Table 8. Band gap of some solids
Material	E_g (eV)
SrHgSnS₄	2.72
Cu₃DyS₃	1.6